Values from experiment

compound	hyperfine field (measured) [T]
Fe3O4 (Fd-3m, magnetite, inverse spinel, tetrahedral A site, nearly stoichiometric corrosion product, for Fe, 300 K)	49.14
Pr2Fe17 (R-3m, Th2Zn17 type, 18f site, second of two inequivalent sextets, for Fe, 225 K)	19.8
PrBa2Cu3O7 (powder, Cu(2) site, widely distributed field, for Cu, 1.2 K)	5
Fe0.95Ni0.05 (kamacite, approximate composition, for Fe, 298 K)	33.8
Gd2Fe14C (16k1 site, for Fe, 4.2 K)	32.3
FeGe (P213, cubic B20, for Fe, 274 K)	2.2
Fe0.917Ga0.083 (disordered bcc, average, lower-field of two sites, for Fe)	30.2
Nd3Fe24.5Cr4.5 (Fe site type 5, for Fe, 4.2 K)	11.5
Gd (for Gd, 4.2 K)	35
Fe (for Fe, 293 K)	33
NiMnSb (F-43m, C1b half-Heusler, for Mn, 300 K)	26.62
Fe3O4 (octahedral site, listed as Fe2+, for Fe, 50 K)	46.5
Fe0.6Mn0.315Al0.075C0.01 (polycrystal, fcc austenite, mean of hyperfine field distribution, for Fe, 298 K)	2.39
(NH4)2FeF5(H2O) (low-temperature saturation value, for Fe)	45
GeV4S8 (middle-field of three V sites, for V, 1.4 K)	4.8
Fe (for Fe, 4.2 K)	33.8
Fe (dilute impurity in iron host, for Sn)	8.5
Ho2Co7B3 (Co 6i2 site, first of two signals, for Co, 4.2 K)	1.37
SrFe12O19 (P63/mmc, powder, magnetoplumbite, 12k site, for Fe, 298 K)	41
Sr3Fe2WO9 (powder, double perovskite, average over all Fe sites, for Fe, 4.2 K)	52.6
Fe3Al0.5Si0.5 (Fe with 7 Fe nearest neighbours (disorder component), for Fe, 298 K)	25.74
Ni (dilute implanted 89Sr impurity in Ni host, zero Knight shift assumed, for Sr, 0.01 K)	6.16
Y3Fe5O12 (Ia-3d, powder, garnet, tetrahedral 24(d) site, for Fe, 298 K)	39.4
NpS (for Np, 4.2 K)	170